Values from experiment

As measured, AlSb is found to have a piezoelectric coefficient d14 of 1.64 pC/N.

CuI was studied experimentally, and its piezoelectric coefficient d14 equals 7 pC/N.